Measured properties

composition & method & hyperfine field [kOe] \\
\hline
FeOOH (goethite, well crystallized, typical value, for Fe, 78 K) & experiment & 498 \\
Co0.93Fe0.07Si (Co sites with two Fe nearest neighbours, paramagnetic region, 1.5 kG applied, for Co, 0.037 K) & experiment & 380 \\
Fe (Co impurity in Fe host, near 0 K, for Co, 0 K) & experiment & 286.3 \\
Ca0.3Gd2.7Sn0.3Fe4.7O12 (garnet, octahedral a site, for Sn, 77 K) & experiment & 204 \\